Values from experiment

composition	density (experimental) [g/cm³]
Cd3P2 (P42/nmc, tetragonal)	5.6
Ag (as cast)	10
SiO2 (P42/mnm, stishovite)	4.3
CaSiO3 (wollastonite)	2.9